According to lab measurements, Pb0.9823Tl0.0177 (77 K) has an elastic constant C12 of 44.74 GPa.
According to lab measurements, BN (P63/mmc, hexagonal, highly oriented pyrolytic) has an elastic constant C12 of 130 GPa.
In the laboratory, SiO2 (quartz, constant electric field) shows an elastic constant C12 of 6.99 GPa.
In the laboratory, GdAlO3 (orthorhombic perovskite, orthorhombic axes, Pbnm setting) shows an elastic constant C12 of 124 GPa.
According to lab measurements, Nb (bcc) has an elastic constant C12 of 134.5 GPa.
According to lab measurements, GaAs (298 K) has an elastic constant C12 of 53.7 GPa.
According to lab measurements, GaN (298 K) has an elastic constant C12 of 145 GPa.
In the laboratory, SiO2 (quartz) shows an elastic constant C12 of 6.8 GPa.
In the laboratory, Si (Fd-3m, diamond, high purity, 150 ohm cm, 77 K) shows an elastic constant C12 of 65 GPa.
In the laboratory, InP (F-43m, film, zinc-blende, epitaxial film about 1 um thick on InP) shows an elastic constant C12 of 56.2 GPa.
According to lab measurements, SrO (Fm-3m, rock salt) has an elastic constant C12 of 43.5 GPa.
In the laboratory, InSb (298 K) shows an elastic constant C12 of 37.35 GPa.
In the laboratory, (ZrO2)0.8792(Y2O3)0.1208 (cubic, 293 K) shows an elastic constant C12 of 105.3 GPa.
In the laboratory, CaCO3 (calcite) shows an elastic constant C12 of 54.2 GPa.
In the laboratory, GaAs (77.4 K) shows an elastic constant C12 of 56.6 GPa.
According to lab measurements, Be (P63/mmc, hcp, adiabatic, 298 K) has an elastic constant C12 of 20.1 GPa.
According to lab measurements, BaTiO3 (tetragonal, 298 K) has an elastic constant C12 of 128 GPa.
In the laboratory, Be3Al2Si6O18 (beryl, 298 K) shows an elastic constant C12 of 123.8 GPa.
In the laboratory, Y (hexagonal, adiabatic, 298 K) shows an elastic constant C12 of 28.5 GPa.
According to lab measurements, CdSe (298 K) has an elastic constant C12 of 46.09 GPa.
In the laboratory, LiTaO3 (trigonal, 298 K) shows an elastic constant C12 of 47 GPa.
In the laboratory, ZnSe (F-43m, zinc blende) shows an elastic constant C12 of 52.4 GPa.
In the laboratory, W (cubic, adiabatic, 298 K) shows an elastic constant C12 of 205 GPa.
According to lab measurements, Ag0.9683Sn0.0317 (298 K) has an elastic constant C12 of 92.2 GPa.
In the laboratory, Cu3Au (fcc, ordered) shows an elastic constant C12 of 138.3 GPa.
According to lab measurements, Ag0.3Zn0.7 (hcp) has an elastic constant C12 of 65 GPa.
In the laboratory, InSb (F-43m, zinc blende) shows an elastic constant C12 of 37.88 GPa.
According to lab measurements, V (Im-3m, bcc) has an elastic constant C12 of 119 GPa.
According to lab measurements, NaF (298 K) has an elastic constant C12 of 24.4 GPa.
According to lab measurements, H2O (P63/mmc, ice Ih, adiabatic, 257 K) has an elastic constant C12 of 7.08 GPa.
According to lab measurements, Al (298 K) has an elastic constant C12 of 62 GPa.
In the laboratory, Li shows an elastic constant C12 of 13.33 GPa.